Experimental results

formula	ordered moment (experimental) [μB]
UIr2Si2 (P4/nmm, CaBe2Ge2 type, for U)	0.1
Fe3Si (Fm-3m, DO3, Fe [B] site, 8 Fe neighbours, for Fe)	2.2
CeIn3 (Pm-3m, Cu3Au type, low temperature, for Ce)	0.4
MnRh (P4/mmm, tetragonal CuAu (L1_0) type, for Mn, 77 K)	2.3
UAs (type I antiferromagnetic structure, for U, 78 K)	1.93
NiO (for Ni)	1.93
MnB2 (P6/mmm, for Mn, 77 K)	2.6
TmMn2 (P63/mmc, C14, for Tm)	4.95
HoCo2Ge2 (I4/mmm, polycrystal, refined with no Co order, for Ho, along c, 4.2 K)	8.28
ErMnO3 (hexagonal YMnO3 type, for Mn)	3.5
Y2Fe14B (Fe2 site, for Fe, 4.2 K)	1.95
URu2Si2 (I4/mmm, tetragonal I4/mmm, small antiferromagnetic moment in hidden-order phase, below about 17 K, for U)	0.03
CaCu3Ti4O12 (Im-3, powder, perovskite-like, for Cu)	1
Pd3Mn (for Pd)	0.2
TbCo3FeB (1b site, for Tb, 2 K)	8.7
NdFe4Sb12 (polycrystal, about 28% Nd deficiency, collinear with Nd moment, for Fe)	0.27
FeRh (Pm-3m, CsCl type, ferromagnetic phase, above transition, for Fe)	3.2
MnV2O4 (tetragonal spinel, for V)	1.2
UPd2Al3 (for U)	0.85
YNiO3 (P21/c, monoclinic perovskite, Ni2+ site of charge-disproportionated structure, for Ni)	1.4
MnPd (P4/mmm, tetragonal, for Mn, 4.2 K)	4
HoRh4B4 (for Ho, along c)	8.7
DyFe2Si2 (for Dy)	7.52
NiS1.5Se0.5 (pyrite, approximate site-averaged M1 ordered moment, low temperature, for Ni)	0.6
YCo5 (P6/mmm, CaCu5 type, 3g site, for Co)	1.72
CoF3 (rhombohedral VF3 type, for Co)	4.4
YCo4B (2c site, for Co, 2 K)	1.6
Cr (Im-3m, bcc, maximum amplitude of the moment wave, for Cr, 0 K)	0.59
MnPt (P4/mmm, CuAuI type, atomically ordered, for Mn, 300 K)	4.3
NdRu2Ge2 (ferromagnetic state below 10 K, for Nd, along c)	3.64
HoPd2Si2 (for Ho)	7.7
ErVO3 (distorted perovskite, for Er, 4.2 K)	4.2